When Nb (polycrystal, wire, tensile modulus) is measured, the Young's modulus is 103 GPa.

When Gd2Zr2O7 (298 K) is measured, the Young's modulus is 234.3 GPa.

When Ni (along [111]) is measured, the Young's modulus is 300 GPa.

Researchers measured SiC (bulk reference value) and found that its Young's modulus is 466 GPa.

When Si3N4 (whiskers, along whisker axis) is measured, the Young's modulus is 379 GPa.

When MoSe2 (monolayer, in the basal plane) is measured, the Young's modulus is 177.2 GPa.

When Si3N4 (ceramic, hot-pressed with 1% MgO, 298 K) is measured, the Young's modulus is 316 GPa.

Researchers measured SiO2 (amorphous, fused silica) and found that its Young's modulus is 72.5 GPa.

When C (monolayer, graphene, approximate, in the basal plane) is measured, the Young's modulus is 1100 GPa.

Researchers measured Mg (minimum over crystal directions, 298 K) and found that its Young's modulus is 42.9 GPa.

Researchers measured Al2O3 (1373 K) and found that its Young's modulus is 340 GPa.

When Pr (α, 298 K) is measured, the Young's modulus is 37.3 GPa.

Researchers measured C (graphite, whisker, tensile along its axis) and found that its Young's modulus is 980 GPa.

When BN (ceramic, hexagonal, hot-pressed, 97% BN, parallel to molding pressure, 297 K) is measured, the Young's modulus is 85.22 GPa.

Researchers measured NaCl and found that its Young's modulus is 40 GPa.

Researchers measured Ti (873 K) and found that its Young's modulus is 71.589 GPa.

Researchers measured Zn (hcp) and found that its Young's modulus is 96.5 GPa.

Researchers measured (ZrO2)0.97(Y2O3)0.03 (ceramic, 298 K) and found that its Young's modulus is 205 GPa.

Researchers measured W and found that its Young's modulus is 390 GPa.

Researchers measured Al (99.5% purity, dense, 293 K) and found that its Young's modulus is 67 GPa.

When Ni (polycrystal, commercial purity, 99.6% Ni, low carbon) is measured, the Young's modulus is 207 GPa.

Researchers measured ZnSe and found that its Young's modulus is 70 GPa.

Researchers measured Sb (wire or whisker, 298 K) and found that its Young's modulus is 68 GPa.

When Y3Al5O12 (ceramic, garnet, slight Al excess, contains alumina inclusions) is measured, the Young's modulus is 290 GPa.

Researchers measured Cu (minimum over crystal directions) and found that its Young's modulus is 70 GPa.

When SiO2 (amorphous, nanobeam, thermally grown oxide) is measured, the Young's modulus is 85 GPa.

When Pt (99.9% purity, 1173 K) is measured, the Young's modulus is 126 GPa.

Researchers measured SiO2 (amorphous, fused silica) and found that its Young's modulus is 73.5 GPa.

Researchers measured Zn (along 70.2 deg from c) and found that its Young's modulus is 123.77 GPa.

Researchers measured InAs (along [100]) and found that its Young's modulus is 51.4 GPa.

Researchers measured CaO (ceramic) and found that its Young's modulus is 200 GPa.

Researchers measured Er and found that its Young's modulus is 69.9 GPa.